Measured properties

composition	ordered moment (lab-measured) [μB]
Pr3Co11B4 (P6/mmm, 6i site, for Co, 2 K)	0.9
Fe2GeS4 (Fe II site, for Fe, 4.2 K)	3.6
CoBr2 (CdI2 type, for Co)	2.8
TbNiC2 (Amm2, CeNiC2 type, for Tb)	6.8
NdBa2Cu3O6.35 (Cu1 site, for Cu, in the basal plane)	0.23
Fe0.47Rh0.53 (Pm-3m, powder, CsCl type, approximate, ferromagnetic state above 60 C, for Fe)	3
CrVO4 (CrVO4 type, for Cr)	2.1
TbMo6S8 (Chevrel phase, maximum ordered moment, for Tb, along [111])	8.28
YBa2Cu3O6 (powder, tetragonal, Cu(2) site, T approaching 0 K, in a-b plane, for Cu)	0.66
Mn2Sb0.7As0.3 (site II, for Mn)	2.8
Ni2.07Mn0.93Ga (5M modulated martensite, for Mn, 220 K)	2.86
SrRuO3 (for Ru)	1.4
Mn3O4 (I41/amd, hausmannite, octahedral B' site, for Mn, 29 K)	3.17
BiCoO3 (tetragonal, for Co, 300 K)	2.93
YBa2Cu3O6.1 (for Cu)	0.55
La2CuO4 (approximate, maximum value, depends on oxygen content, for Cu)	0.6
DyCrO4 (I41/a, powder, scheelite, for Cr, in the basal plane, 1.2 K)	1
Rb2CrCl4 (I4/mmm, K2NiF4 type, for Cr, 4.3 K)	3.8
HoPd2Sn (Fm-3m, L2_1 (Heusler), for Ho)	5.81
Nd (P63/mmc, dhcp (ABAC), cubic sites, for Nd)	1.8
MnNi (for Mn)	3.8
CrN (low-temperature distorted phase, for Cr, 4.2 K)	2.36
NiS (B8, for Ni, 0 K)	1.5
Ho3Fe5O12 (Ia-3d, powder, garnet, tetrahedral d site, for Fe, 4.2 K)	4.26
Ni0.85Mn0.15 (in 20 kOe field, for Ni, 298 K)	0.281
UPt3 (small-moment order, short-ranged, possibly defect-induced, for U)	0.02
Cr (bcc, for Cr)	0.4
NiO (NaCl structure, for Ni)	1.8
Mn27Si47 (for Mn, 4 K)	0.056
Fe2F5(H2O)2 (powder, Fe2+, for Fe, 30 K)	3.86
Fe3Pt (Pm-3m, Cu3Au type, atomically ordered, for Pt, 4.2 K)	0.5
NdBa2Cu3O6.1 (Cu1 site, for Cu, in the basal plane)	0.46